Values from experiment

As measured, RbI is found to have a Debye temperature of 103 K.
As measured, Zr (calorimetric, 4 K) is found to have a Debye temperature of 295 K.